Experimental results

By experiment, one obtains for CdCl2(NH3)6 a formation enthalpy of -984.2 kJ/mol.

Measurements on BiOCl (tetragonal) yield a formation enthalpy of -369 kJ/mol.

By experiment, one obtains for SO3 (β, 298 K) a formation enthalpy of -454.5 kJ/mol.

Measurements on Ba(IO3)2 (monoclinic) yield a formation enthalpy of -1048 kJ/mol.

Measurements on Ca4Fe2(CO3)0.5(OH)13(H2O)3.5 (298 K) yield a formation enthalpy of -6581 kJ/mol.

Measurements on Be2SiO4 (298 K) yield a formation enthalpy of -2117 kJ/mol.

By experiment, one obtains for KN3 (298 K) a formation enthalpy of -1.4 kJ/mol.

By experiment, one obtains for KMg3AlSi3O10(OH)2 (phlogopite, ordered, 298.15 K) a formation enthalpy of -6246 kJ/mol.

Measurements on ZrC (nonstoichiometric compound, 298 K) yield a formation enthalpy of -184.5 kJ/mol.

By experiment, one obtains for Tl2O (298 K) a formation enthalpy of -178 kJ/mol.

By experiment, one obtains for V2O5 a formation enthalpy of -1561.5 kJ/mol.

Measurements on ZnMn2O4 (hetaerolite, 298.15 K) yield a formation enthalpy of -1337 kJ/mol.